Reported measurements

Researchers measured InP ((100) face, n-type, chemically etched surface, with Al, 300 K) and found that its Schottky barrier for electrons is 0.37 eV.
Researchers measured GaAs (n-type, Pt/W bilayer contact, unreacted, approximate, with W) and found that its Schottky barrier for electrons is 0.7 eV.
When GaAs ((100) face, n-type, 22 A Te interlayer, with Al) is measured, the Schottky barrier for electrons is 0.52 eV.
Researchers measured Si (silicide film grown in ultrahigh vacuum, with ErSi1.7) and found that its Schottky barrier for electrons is 0.28 eV.
When GaAs ((111) face, n-type, CE surface, with Al, 300 K) is measured, the Schottky barrier for electrons is 0.8 eV.
Researchers measured GaAs (n-type FET gate junction, barrier taken as V_B/n in fit with ideality factor n, with Al, 151 K) and found that its Schottky barrier for electrons is 0.834 eV.
Researchers measured Si ((100) face, collector diode of spin-valve transistor, with Au, 290 K) and found that its Schottky barrier for electrons is 0.8 eV.
When SiC (P63mc, film, (0001) face, 4H, n-type, as deposited, with Ni) is measured, the Schottky barrier for electrons is 1.45 eV.